Experimental results

Q: What cohesive energy has been measured for Bi (atomisation enthalpy at 298 K, from standard state, 298 K)?
A: 210 kJ/mol.

Task: give the experimental result for K (atomisation enthalpy at 298 K, 298 K).
Answer: cohesive energy 89 kJ/mol